Experimental results

compound	resistivity (lab-measured) [μΩ cm]
Cu (printed as conductivity, 293 K)	1.7